Laboratory data

## Mo3Re
Experimental results
superconducting temperature: 10 K

## URu2Si2
Experimental results
superconducting temperature: 1 K

## Nb2Pd0.963S4.967 (onset, fiber)
Experimental results
superconducting temperature: 7.43 K

## Er0.1La0.9Ba2Cu3O7 (ceramic, orthorhombic, oxygen content not determined, O7 nominal)
Experimental results
superconducting temperature: 66 K

## MgB2 (maximum reported, rounded)
Experimental results
superconducting temperature: 40 K

## HgBa2Ca3Cu4O10 (P4/mmm, tetragonal, oxygen content 10+delta)
Experimental results
superconducting temperature: 126 K

## Fe0.1Zr0.9
Experimental results
superconducting temperature: 1 K

## Ta3Rh (P42/mnm, sigma)
Experimental results
superconducting temperature: 2 K